[experimental] Al2SiO5 (sillimanite, mean value up to 1200 C): linear thermal expansion coefficient = 5 10⁻⁶/K
[experimental] Al (polycrystal, cast): linear thermal expansion coefficient = 23.1 10⁻⁶/K